Measurements on Ca3Cr2Si3O12 (Ia-3d, powder, uvarovite, isothermal) yield a pressure derivative of the bulk modulus of 4.7.

By experiment, one obtains for NaCl a pressure derivative of the bulk modulus of 6.04.

Measurements on K2NiF4 (powder, Murnaghan fit, 300 K) yield a pressure derivative of the bulk modulus of 5.7.

Measurements on BaF2 (298 K) yield a pressure derivative of the bulk modulus of 5.053.

Measurements on NiI2 yield a pressure derivative of the bulk modulus of 4.8.

Measurements on Cs yield a pressure derivative of the bulk modulus of 3.79.

By experiment, one obtains for SiO2 (quartz, bulk modulus fixed from ultrasonic data) a pressure derivative of the bulk modulus of 6.2.

By experiment, one obtains for RbCl (8-coordinate, high-pressure phase) a pressure derivative of the bulk modulus of 5.2.

Measurements on ZnS yield a pressure derivative of the bulk modulus of 4.4.

Measurements on EuBa2Cu3O6.5 (minority-phase crystallite, oxygen deficiency about 0.5) yield a pressure derivative of the bulk modulus of 1.4.

By experiment, one obtains for Cr2SiO4 (Fddd, thenardite structure) a pressure derivative of the bulk modulus of 8.32.

Measurements on Mg0.83Fe0.17O (polycrystal, magnesiowüstite, adiabatic) yield a pressure derivative of the bulk modulus of 4.17.